formula, source, unit cell
"Zr0.91Ce0.09O2 (P42/nmc, ceramic, tetragonal, nominal composition, coexisting with monoclinic phase, 298 K)", lab-measured, "a = 3.624 Å, c = 5.216 Å"
"ThTi2H6 (P63/mmc, MgZn2-type metal sublattice)", lab-measured, "a = 6.176 Å, c = 10.085 Å"
"NaBrO3 (P213, cubic, 300 K)", lab-measured, a = 6.705 Å
Cr23C6 (complex fcc), lab-measured, a = 10.659 Å
"BaTiSi3O9 (P-6c2, benitoite)", lab-measured, "a = 6.64 Å, c = 9.76 Å"
"LaFe3CoSb12 (Im-3, filled skutterudite, 298 K)", lab-measured, a = 9.14 Å
"PuAs (Fm-3m, NaCl type)", lab-measured, a = 5.856 Å
"Sr9In(PO4)7 (monoclinic, low-temperature modification, alternative cell setting with beta 132.93 deg)", lab-measured, "a = 18.043 Å, b = 10.663 Å, c = 18.371 Å"
"PbGd3C (Pm-3m, cubic antiperovskite)", lab-measured, a = 4.948 Å
"BaAl2Fe10O19 (P63/mmc, powder, magnetoplumbite-type hexagonal, nominal composition)", lab-measured, "a = 5.883 Å, c = 23.17 Å"
"Zr4Fe4Si7 (I4/mmm, Co4Zr4Ge7 type)", lab-measured, "a = 13.056 Å, c = 5.09 Å"
"Cu69.4Ni3.44Al27.17 (Fm-3m, DO3 cubic austenite)", lab-measured, a = 5.841 Å
Ag2CdSnS4 (orthorhombic), lab-measured, c = 6.685 Å
"Sr0.75Ba0.25Nb2O6 (film, tetragonal tungsten bronze, strained film on (001) MgO, tetragonal approximation)", lab-measured, "a = 12.49 Å, c = 3.948 Å"
NH3 (P213), lab-measured, a = 5.138 Å
Ca(Gd0.5Nb0.5)O3 (monoclinic), lab-measured, "a = 4.03 Å, b = 4.04 Å, c = 4.03 Å"
"(NH4)2CuBr4(H2O)2 (P42/mnm, H4_1 (K2CuCl4(H2O)2 type))", lab-measured, "a = 7.98 Å, c = 8.41 Å"
Sr(Cr0.5Nb0.5)O3, lab-measured, a = 3.942 Å
"Pb(Zn0.0667Nb0.1333Zr0.4Ti0.4)O3 (ceramic, tetragonal perovskite, 0.3 mol% Ni doped, coexisting rhombohedral phase)", lab-measured, "a = 4.065 Å, c = 4.093 Å"
VP2 (NbAs2 type), lab-measured, "a = 8.466 Å, b = 3.106 Å, c = 7.17 Å"
CaAlSiN3 (orthorhombic), lab-measured, c = 5.053 Å
"Na3BN2 (powder, β-Li3BN2 type)", lab-measured, "a = 5.717 Å, b = 7.931 Å, c = 7.883 Å"
Gd3Fe0.5SnS7 (hexagonal), lab-measured, "a = 9.722 Å, c = 6.176 Å"
"HgBa2Ca3Cu4O10 (P4/mmm, oxygen content 10+δ)", lab-measured, "a = 3.854 Å, c = 19.006 Å"